Measured properties

[measured] BaSi2 (orthorhombic, BaSi2 type, indirect; one of two listed values, 300 K): band gap = 1.3 eV
[measured] Ba3Zn6(TeO6)(Si2O7)2 (monoclinic): band gap = 4.4 eV
[measured] FeSi2 (orthorhombic, quasidirect): band gap = 0.78 eV
[measured] SnCl2: band gap = 3.9 eV